Reported measurements

K0.45Na0.55NbO3 (ceramic, orthorhombic perovskite, undoped, poled ceramic, 298 K) by measurement -> piezoelectric coefficient d33 64 pC/N
Ba(Zr0.2Ti0.8)O3 (ceramic, normally sintered at 1400 C) by measurement -> piezoelectric coefficient d33 138 pC/N
BaTiO3 (ceramic, approximate, pressureless sintered at 1300 C, corona poled) by measurement -> piezoelectric coefficient d33 80 pC/N
Na0.5K0.5NbO3 (ceramic, air sintered) by measurement -> piezoelectric coefficient d33 80 pC/N
BaTiO3 (approximate, printed as pm/V) by measurement -> piezoelectric coefficient d33 130 pC/N
K0.47Na0.47Li0.06Nb0.94Sb0.06O3 (ceramic, sintered 1100 C 2 h) by measurement -> piezoelectric coefficient d33 171 pC/N
BiAlO3 (ceramic, rhombohedral, made under high pressure) by measurement -> piezoelectric coefficient d33 28 pC/N
CdS (greenockite) by measurement -> piezoelectric coefficient d33 9.71 pC/N